Experiment gives RbCl (Fm-3m, film, NaCl structure, 298 K) a zone-centre TO phonon of 116.5 cm⁻¹.
Experiment gives KF (film, 298 K) a zone-centre TO phonon of 194 cm⁻¹.
Experiment gives CdTe (F-43m, zincblende, 77 K) a zone-centre TO phonon of 142 cm⁻¹.
Experiments find that Si (isotopically enriched 28Si, degenerate TO/LO, 298 K) has a zone-centre TO phonon of 521.4 cm⁻¹.